ZnO (hexagonal, 298 K) was studied experimentally, and its elastic constant C33 equals 218 GPa.
HIO3 (orthorhombic, 298 K) was studied experimentally, and its elastic constant C33 equals 43.59 GPa.
As measured, ZnO (P63mc, zincite, constant electric field, 298 K) is found to have an elastic constant C33 of 209.5 GPa.
As measured, Co (P63/mmc, hcp, 708 K) is found to have an elastic constant C33 of 323 GPa.
Ti was studied experimentally, and its elastic constant C33 equals 180.7 GPa.
As measured, CaMoO4 (tetragonal, 293 K) is found to have an elastic constant C33 of 126 GPa.
As measured, CdS (P63mc, wurtzite) is found to have an elastic constant C33 of 91.8 GPa.
As measured, Cd is found to have an elastic constant C33 of 51 GPa.
As measured, Ti (P63/mmc, hcp, 4 K) is found to have an elastic constant C33 of 191 GPa.
As measured, Si3N4 (ceramic, β, single-crystal constants from X-ray elastic constants via Kröner model, pressureless sintered) is found to have an elastic constant C33 of 503 GPa.
KAl2(AlSi3)O10(OH)2 (muscovite) was studied experimentally, and its elastic constant C33 equals 60 GPa.
TiO2 (P42/mnm, rutile) was studied experimentally, and its elastic constant C33 equals 460 GPa.
ZnO (hexagonal 6 mm, 298 K) was studied experimentally, and its elastic constant C33 equals 209 GPa.
KB5O8(H2O)4 (orthorhombic, 293 K) was studied experimentally, and its elastic constant C33 equals 25.5 GPa.
Mg (extrapolated to 0 K, 0 K) was studied experimentally, and its elastic constant C33 equals 66.5 GPa.
As measured, LiNbO3 (trigonal 3m, 298 K) is found to have an elastic constant C33 of 242 GPa.
Al2SiO5 (sillimanite, 298 K) was studied experimentally, and its elastic constant C33 equals 388 GPa.
As measured, Al2O3 (corundum, 293 K) is found to have an elastic constant C33 of 498 GPa.
As measured, ZrSiO4 (I41/amd, zircon, nonmetamict, 298 K) is found to have an elastic constant C33 of 489.3 GPa.
As measured, CeIrIn5 (295 K) is found to have an elastic constant C33 of 138.8 GPa.
As measured, TiO2 (tetragonal, 4/mmm) is found to have an elastic constant C33 of 470 GPa.
C (graphite, from c-axis compressibility, along c) was studied experimentally, and its elastic constant C33 equals 36.6 GPa.
Lu was studied experimentally, and its elastic constant C33 equals 80.9 GPa.
As measured, SiO2 (quartz, constant electric field) is found to have an elastic constant C33 of 107.2 GPa.
Be (hexagonal, 293 K) was studied experimentally, and its elastic constant C33 equals 336.4 GPa.
As measured, GaSe (P-6m2, ε) is found to have an elastic constant C33 of 35.7 GPa.
P (black) was studied experimentally, and its elastic constant C33 equals 53.7 GPa.
As measured, KNO3 (293 K) is found to have an elastic constant C33 of 20.4 GPa.
Be (P63/mmc, hcp, 298 K) was studied experimentally, and its elastic constant C33 equals 336.4 GPa.
As measured, Ru (hexagonal, 298 K) is found to have an elastic constant C33 of 624.2 GPa.
As measured, HgS (α (cinnabar), constant electric field) is found to have an elastic constant C33 of 50.92 GPa.
As measured, GaSe is found to have an elastic constant C33 of 34 GPa.